Au2Bi by measurement -> microindentation hardness 386 kgf/mm²
In2S3 (20 g load) by measurement -> microindentation hardness 280 kgf/mm²
ScB2 (200 g load) by measurement -> microindentation hardness 1780 kgf/mm²
NbB2 by measurement -> microindentation hardness 2200 kgf/mm²
Fe (film, deposited at 400 C, 298 K) by measurement -> microindentation hardness 120 kgf/mm²
ZrC by measurement -> microindentation hardness 2836 kgf/mm²
Y2O3 (film, deposited at 120 °C, grain size 3.2 um, 298 K) by measurement -> microindentation hardness 384 kgf/mm²
HfB2 (P6/mmm, AlB2 type) by measurement -> microindentation hardness 2900 kgf/mm²
Al0.9844Cu0.0156 (polycrystal, solid-solution grain in air-cooled alloy, composition from hardness calibration curve, 298 K) by measurement -> microindentation hardness 76.3 kgf/mm²
La5Si3 by measurement -> microindentation hardness 592 kgf/mm²
TaSi2 (ceramic, 100 g load, hot-pressed) by measurement -> microindentation hardness 1560 kgf/mm²
HfSi2 (orthorhombic) by measurement -> microindentation hardness 930 kgf/mm²
CeS by measurement -> microindentation hardness 683 kgf/mm²
Cr4B (50 g load) by measurement -> microindentation hardness 1240 kgf/mm²
Be2C by measurement -> microindentation hardness 2690 kgf/mm²
WC (hexagonal) by measurement -> microindentation hardness 2080 kgf/mm²